formula, source, electron affinity [eV]
"SnO2 (F-doped, transparent conductor)", measured, 4.8